CaSnO3 has a band gap of about 4.4 eV. SnO2 is known to have a band gap of approximately 3.6 eV.